Measurements on CaCl2(H2O)6 (solid) yield a heat capacity of 307 J/(mol K). By experiment, one obtains for Fe3O4 (99% pure, 295 K) a heat capacity of 152.1 J/(mol K). By experiment, one obtains for Bi (mean over 0-100 C, 273 to 373 K) a heat capacity of 26.1 J/(mol K). By experiment, one obtains for MnWO4 (298 K) a heat capacity of 124.3 J/(mol K). By experiment, one obtains for Fe2O3 (298.15 K) a heat capacity of 103.9 J/(mol K). Measurements on ZnO (298 K) yield a heat capacity of 41.1 J/(mol K). Measurements on Cr (bcc) yield a heat capacity of 23.35 J/(mol K). By experiment, one obtains for Zn (293 K) a heat capacity of 25.17 J/(mol K). Measurements on SiO2 (powder, crystalline silica filler, specific gravity 2.65) yield a heat capacity of 47.7 J/(mol K). By experiment, one obtains for CaAl2Si2O8 (anorthite, 295.93 K) a heat capacity of 210.1 J/(mol K). Measurements on RhO (298 K) yield a heat capacity of 48.16 J/(mol K). Measurements on Fe3O4 (magnetite, mean over range, 291 to 318 K) yield a heat capacity of 151 J/(mol K). By experiment, one obtains for La (273 to 373 K) a heat capacity of 26.1 J/(mol K). Measurements on Fe2O3 (R-3c, hematite, 298 K) yield a heat capacity of 104.05 J/(mol K). Measurements on W yield a heat capacity of 26.1 J/(mol K). Measurements on Ge (Fd-3m, diamond, 298 K) yield a heat capacity of 23.37 J/(mol K).